Values from experiment

## Ce (3d3/2, for Ce)
Experimental results
core-level binding energy: 902.4 eV

## K2HgI4 (4f7/2, for Hg)
Experimental results
core-level binding energy: 102.8 eV

## Ru (N2,3, for Ru)
Experimental results
core-level binding energy: 43 eV

## Cu (2s, relative to Fermi level, for Cu)
Experimental results
core-level binding energy: 1096.7 eV

## Cu (3p3/2, for Cu)
Experimental results
core-level binding energy: 75.1 eV

## Si (2p, substrate under sputtered oxide film, for Si)
Experimental results
core-level binding energy: 99.3 eV

## NiSO4 (2p3/2, for Ni)
Experimental results
core-level binding energy: 856.8 eV

## Pt (5p3/2, for Pt)
Experimental results
core-level binding energy: 52 eV

## Tm (4d, same value listed for 3/2 and 5/2, for Tm)
Experimental results
core-level binding energy: 175.5 eV

## Bi2O3 (powder, α, 4f5/2, for Bi)
Experimental results
core-level binding energy: 164.6 eV

## LaCoO3 (O 1s, unreduced oxide, lattice oxygen, for O)
Experimental results
core-level binding energy: 529.7 eV

## Ce (5s, for Ce)
Experimental results
core-level binding energy: 37 eV

## InI3 (yellow, 3d5/2, for In)
Experimental results
core-level binding energy: 445.7 eV

## Eu (4p3/2, for Eu)
Experimental results
core-level binding energy: 257 eV

## Fe3O4 (powder, Fe 2p3/2, commercial powder, surface partly oxidised, for Fe)
Experimental results
core-level binding energy: 710.6 eV

## NaI (4d5/2, for I)
Experimental results
core-level binding energy: 51.9 eV

## As2O3 (3p3/2, for As)
Experimental results
core-level binding energy: 143 eV

## Sb2O3 (3d3/2, for Sb)
Experimental results
core-level binding energy: 539.6 eV

## Ag (3d line, bulk metal, for Ag)
Experimental results
core-level binding energy: 368.1 eV

## Sc2O3 (1s, bulk oxide peak, oxide grown on metal, for O)
Experimental results
core-level binding energy: 529.9 eV

## Li (1s, metal, for Li)
Experimental results
core-level binding energy: 54.8 eV

## TiO2 (O 1s, nanorods, for O)
Experimental results
core-level binding energy: 530 eV

## Rb (2p3/2, for Rb)
Experimental results
core-level binding energy: 1806.2 eV

## Zn2SiO4 (O 1s, non-bridging oxygen, orthosilicate composition, for O)
Experimental results
core-level binding energy: 531.6 eV